- CrO2 (film, polycrystalline): Curie temperature (measured) 391 K
- GdNi5: Curie temperature (measured) 32 K
- NiFeVO4 (spinel): Curie temperature (measured) 610 K
- Dy0.4Pr0.6Co5: Curie temperature (measured) 955 K